Laboratory data

Task: give the experimental result for Al2O3 (R-3c, α, corundum, along c).
Answer: linear thermal expansion coefficient 5.2 10⁻⁶/K

Task: give the experimental result for Sm (trigonal, 373 to 973 K).
Answer: linear thermal expansion coefficient 9.8 10⁻⁶/K